Reported measurements

composition, source, piezoelectric coefficient d31 [pC/N]
"Pb(Zr0.52Ti0.48)O3 (ceramic, poled)", experimental, -97
LiNbO3, experimental, -0.87
"BaTiO3 (near the ferroelectric transition, 390 K)", experimental, -170
"ZnO (hexagonal, class 6mm)", experimental, -5.2
"Pb0.75Ca0.25TiO3 (ceramic, poled, 298 K)", experimental, -0.364